Experiment gives NH4H2PO4 (I-42d) a heat capacity of 145 J/(mol K).

Experiment gives CdSe (P63mc, wurtzite, 300 K) a heat capacity of 49 J/(mol K).

Experiment gives InP (zincblende, 298 K) a heat capacity of 45 J/(mol K).

Experiment gives Nd (column labelled Cv in source, 298 K) a heat capacity of 28 J/(mol K).